Pt0.552Rh0.448 (30 wt% Rh, 1073 K) by measurement -> Poisson's ratio 0.345
MoSi2 (I4/mmm, tetragonal, sample density 5.991 g/cm3, about 96% dense) by measurement -> Poisson's ratio 0.165
Mn2SiO4 (isotropic aggregate average, 300 K) by measurement -> Poisson's ratio 0.315
InP (F-43m, zincblende, transverse strain along [0-11]; derived from measured elastic constants, along [011], 300 K) by measurement -> Poisson's ratio 0.02